Measured properties

## YbOs2Zn20 (Fd-3m, CeCr2Al20 type, approximate, high-temperature, for Yb)
Measured results
effective paramagnetic moment: 4.5 μB

## ErSi (Cmcm, CrB type, for Er)
Measured results
effective paramagnetic moment: 9.4 μB

## ReOF4 (for Re, 294.6 K)
Measured results
effective paramagnetic moment: 1.3 μB

## EuPd2 (Fd-3m, C15, for Eu)
Measured results
effective paramagnetic moment: 7.8 μB

## Rh(NH3)6Cl3 (singlet ground state, no unpaired spins, for Rh, 300 K)
Measured results
effective paramagnetic moment: 0.35 μB

## Co0.48Ga0.52 (per Co atom on Ga site, slow-cooled, for Co)
Measured results
effective paramagnetic moment: 5.7 μB

## Fe0.00137Cu0.99863 (Curie-Weiss fit at high temperature, for Fe)
Measured results
effective paramagnetic moment: 3.5 μB

## Sr2CrO4 (for Cr, 298 K)
Measured results
effective paramagnetic moment: 2.8 μB